Measured properties

| composition | optical gap [eV], experimental |
|---|---|
| NiO (film, 4 nm thick, HiPIMS with 25 µs pulses, UV-Vis-NIR spectrophotometry, 298 K) | 4.17 |
| Al0.67W0.33O1.995 (amorphous, film, metal ratio given, oxygen content from full oxidation) | 3.85 |
| SnS (film, electrodeposited) | 1.1 |
| B0.76H0.24 (amorphous, film, a-B:H, 24 at% H) | 1.7 |